Values from experiment

composition, source, hole mass [m_e]
"CdTe (light holes, 300 K)", measured, 0.1